Measured properties

By experiment, one obtains for CaBi4Ti4O15 (bismuth layer (Aurivillius), Mn-modified) a ferroelectric Curie temperature of 800 °C.
Measurements on BaTiO3 (perovskite) yield a ferroelectric Curie temperature of 125 °C.
By experiment, one obtains for NaNO2 (to incommensurate phase above) a ferroelectric Curie temperature of 163.9 °C.
Measurements on LiNbO3 (Li-deficient, 47 mol% Li2O in crystal) yield a ferroelectric Curie temperature of 1080 °C.
By experiment, one obtains for Sr2NaNb5O15 (tungsten bronze, approximate) a ferroelectric Curie temperature of 266 °C.
Measurements on PbMg0.1333Nb0.2667Zr0.25Ti0.35O3 (ceramic, textured) yield a ferroelectric Curie temperature of 204 °C.
By experiment, one obtains for Pb3CoNb2O9 (perovskite) a ferroelectric Curie temperature of -70 °C.
Measurements on SrBi2Ta2O9 (ceramic, sintered at 1200 °C) yield a ferroelectric Curie temperature of 320 °C.
Measurements on Na0.5Bi4.5Ti4O15 yield a ferroelectric Curie temperature of 668 °C.
By experiment, one obtains for Bi3.5Nd0.5Ti3O12 (ceramic, sintered at 1000 C) a ferroelectric Curie temperature of 610 °C.
Measurements on PbMg0.225Nb0.45Ti0.325O3 (ceramic, 98% <001> textured, 1% BaTiO3 template) yield a ferroelectric Curie temperature of 160 °C.
By experiment, one obtains for PbZrO3 (antiferroelectric, quoted as Curie temperature) a ferroelectric Curie temperature of 230 °C.
Measurements on LiNbO3 (depends on Li2O content) yield a ferroelectric Curie temperature of 1165 °C.
By experiment, one obtains for Pb(Mg0.33Nb0.67)O3 a ferroelectric Curie temperature of -12 °C.
Measurements on Ba0.88Pb0.08Ca0.04TiO3 (ceramic) yield a ferroelectric Curie temperature of 160 °C.
By experiment, one obtains for CaBi4Ti4O15 (ceramic, Aurivillius, Mn-doped, textured 91%, TGG) a ferroelectric Curie temperature of 790 °C.
By experiment, one obtains for BiFeO3 (R3c, rhombohedrally distorted perovskite, approximate) a ferroelectric Curie temperature of 850 °C.
By experiment, one obtains for Ba0.975Ti0.95Nb0.05O3 (perovskite) a ferroelectric Curie temperature of 0 °C.
By experiment, one obtains for Bi0.5Na0.5TiO3 (perovskite, approximate value) a ferroelectric Curie temperature of 320 °C.
By experiment, one obtains for Pb3ZnNb2O9 (perovskite, relaxor, permittivity maximum) a ferroelectric Curie temperature of 140 °C.
By experiment, one obtains for Bi0.71Ba0.29Fe0.696Ti0.297Zn0.007O3 (ceramic, coarse-grained, doped with 0.22 wt% MnO2) a ferroelectric Curie temperature of 513 °C.
By experiment, one obtains for BaTiO3 (perovskite, cubic to tetragonal on cooling) a ferroelectric Curie temperature of 125 °C.
By experiment, one obtains for PbMg0.24Nb0.48Ti0.28O3 (tetragonal perovskite) a ferroelectric Curie temperature of 160 °C.
Measurements on SrBi4Ti4O15 (Aurivillius, approximate value) yield a ferroelectric Curie temperature of 530 °C.
By experiment, one obtains for NH4HSO4 (upper limit of ferroelectric range, lower limit -119 C) a ferroelectric Curie temperature of -3 °C.
Measurements on BiFeO3 yield a ferroelectric Curie temperature of 840 °C.
By experiment, one obtains for Pb(Ti0.46Zr0.54)O3 (ceramic, perovskite, rhombohedral) a ferroelectric Curie temperature of 370 °C.
Measurements on Ba0.64Sr0.36TiO3 (film, 3 um thick) yield a ferroelectric Curie temperature of 36 °C.
Measurements on LiTaO3 (R3c, stoichiometric composition) yield a ferroelectric Curie temperature of 680 °C.
By experiment, one obtains for Ba0.94Ca0.06Ti0.9Sn0.1O3 (ceramic, rhombohedral-orthorhombic-tetragonal phase boundary) a ferroelectric Curie temperature of 50 °C.
Measurements on Bi0.5K0.5TiO3 (ceramic, tetragonal perovskite, approximate) yield a ferroelectric Curie temperature of 380 °C.
By experiment, one obtains for (KNbO3)0.145(LiNbO3)0.081(BaNb2O6)0.774 (TPTB (tungsten bronze type)) a ferroelectric Curie temperature of 466 °C.